Experimental results

[experimental] NiO (mostly optical gaps, may exceed electronic gap): optical gap = 4.2 eV
[experimental] BaNbO2N (powder, absorption onset, UV-Vis reflectance, 298 K): optical gap = 1.82 eV
[experimental] ZnO (P63mc, film, wurtzite, RF sputtered in Ar/O2, annealed in N2 at 800 C, optical transmission): optical gap = 3.34 eV
[experimental] Mg2Sn (approximate value, absorption edge extrapolation, 300 K): optical gap = 0.22 eV
[experimental] Si0.82H0.18 (amorphous, film, a-Si:H, 18 at% H, glow discharge, deposited at 200 C, Tauc plot): optical gap = 1.87 eV
[experimental] Ag2Cu2O3 (film, direct, RF sputtered film): optical gap = 2.2 eV
[experimental] GaAs (film, direct, polycrystalline pulse-electrodeposited film): optical gap = 1.4 eV
[experimental] ZnO (P63mc, powder, wurtzite, absorption edge, diffuse reflectance spectroscopy): optical gap = 3.2 eV
[experimental] Bi2O3 (photocatalyst material): optical gap = 2.81 eV
[experimental] Re6Se8Cl2 (indirect, exfoliated multilayer flakes): optical gap = 1.48 eV
[experimental] Si0.93H0.07 (amorphous, film, a-Si:H, 7 at.% H, deposited at 300 C, Tauc plot): optical gap = 1.7 eV
[experimental] CdO (polycrystal, indirect, Burstein-shifted, electron concentration 0.9 to 1.6e20 cm-3, photocurrent quantum yield spectra): optical gap = 1.1 eV
[experimental] Ag8SiSe6 (β'', absorption edge, 295 K): optical gap = 0.97 eV
[experimental] CdS (film, hexagonal, chemical bath film annealed in air at 673 K, UV-vis absorption): optical gap = 2.31 eV
[experimental] LuFeO3 (powder, orthorhombic, UV-visible absorption): optical gap = 2.06 eV
[experimental] WO3 (commercial bulk material): optical gap = 2.63 eV
[experimental] Cu2O (Pn-3m, cuprite, bulk material): optical gap = 2.1 eV
[experimental] Si (amorphous, hydrogenated (a-Si:H)): optical gap = 1.8 eV
[experimental] Ga0.926Ge0.074N0.966 (film, 2.1e+17 carriers per cm³, wurtzite, direct Tauc plot, n-type, sputtered at 200 C, 120 W, UV-Vis Tauc plot, 298 K): optical gap = 3.09 eV
[experimental] SnIn4S8 (powder, cubic, diffuse reflectance Tauc plot, 298 K): optical gap = 2.08 eV
[experimental] Al2O3 (absorption edge, 298 K): optical gap = 8.8 eV
[experimental] SiC (F-43m, 3C, excitonic gap, free exciton energy, 0 K): optical gap = 2.39 eV
[experimental] CsZnYbS3 ((010) face, orthorhombic): optical gap = 2.61 eV
[experimental] CdS (film, hexagonal, pulsed laser deposited at 400 °C, optical transmission): optical gap = 2.48 eV